Values from experiment

## SiC (CVD material)
Lab-measured results
Young's modulus: 490 GPa

## Al2O3 (sapphire)
Lab-measured results
Young's modulus: 386 GPa